Reported measurements

composition	unit cell (experimental)
ScBO3 (R-3c, calcite)	a = 4.748 Å, c = 15.262 Å
ZrMo2O8 (powder, monoclinic)	a = 11.424 Å, b = 7.93 Å, c = 7.461 Å
MnSm3GaS7 (P63)	a = 9.8 Å, c = 6.07 Å
Fe2.91Sn0.09O4 (Fd-3m, powder, spinel, 298 K)	a = 8.452 Å
Ag2.4In2Mo15Se19 (R-3c, In2Mo15Se19 type)	a = 9.912 Å, c = 57.363 Å
NaOH (B33)	a = 3.401 Å, b = 11.384 Å, c = 3.401 Å
K(Fe0.5Na0.5)F3 (perovskite)	a = 8.323 Å
NiCl2(H2O)4 (monoclinic, 298 K)	a = 10.9 Å, b = 9.35 Å, c = 6 Å
ZnS (300 K)	a = 5.415 Å
Mg3Al2(SiO4)3 (Ia-3d, pyrope garnet, synthetic)	a = 11.459 Å
NaCdIn2(PO4)3 (monoclinic)	b = 12.966 Å
Ge3Rh5 (orthorhombic, related to InNi2)	a = 5.42 Å, b = 10.32 Å, c = 3.96 Å
CaF2 (fluorite)	a = 5.46 Å
MgSO4(H2O) (kieserite)	a = 6.89 Å, b = 7.61 Å, c = 7.53 Å
Sc2(SO4)3 (R-3, powder, rhombohedral)	a = 8.67 Å
KCoF3 (cubic, 294.6 K)	a = 4.069 Å
Ta2AlC	a = 3.07 Å, c = 13.8 Å
TiSi2	a = 8.253 Å, b = 4.783 Å, c = 8.54 Å
EuNd2S4 (I-43d, Th3P4 type)	a = 8.599 Å
Al6C3N2 (R-3m)	a = 3.248 Å, c = 40.03 Å
NiCl2(H2O)2 (monoclinic, 298 K)	a = 6.909 Å, b = 6.886 Å, c = 8.83 Å
FeS2 (marcasite)	a = 4.443 Å, b = 5.425 Å, c = 3.387 Å
Gd2Ni7 (R-3m, powder, Gd2Co7 type)	a = 4.953 Å, c = 36.41 Å
Cs2CuCl4 (tetragonal)	a = 5.259 Å